Band gap
- GeIrLa: 0 eV
- LaRu4As12: 0 eV